{"formula": "GaAs (direct, at the zone centre)", "source": "measured", "band gap [eV]": 1.5}
{"formula": "Bi2S3 (direct, bulk)", "source": "measured", "band gap [eV]": 1.3}
{"formula": "InP (F-43m, zinc blende)", "source": "measured", "band gap [eV]": 1.4}
{"formula": "C60 (fullerite, quasiparticle gap, not optical; approximate, band edges hard to identify, direct and inverse photoemission)", "source": "measured", "band gap [eV]": 2.6}
{"formula": "La4InSbSe9 (tetragonal)", "source": "measured", "band gap [eV]": 1.8}
{"formula": "PbSe (direct at L, 4 K)", "source": "measured", "band gap [eV]": 0.2}
{"formula": "Si0.7Ge0.3 (film, relaxed layer, 6 K)", "source": "measured", "band gap [eV]": 1.0}
{"formula": "TmSe0.60Te0.40 (approximate, 4f13 to 4f12 5d gap)", "source": "measured", "band gap [eV]": 0.04}